Values from experiment

RbI by measurement -> melting point 913 K